composition & method & saturation magnetisation [T] \\
\hline
Fe56Co7Ni7Zr2Nb8B20 (amorphous, saturation induction) & experiment & 0.71 \\
Fe (bulk sample) & experiment & 2.1 \\
MnSb (P63/mmc, NiAs type) & experiment & 0.96 \\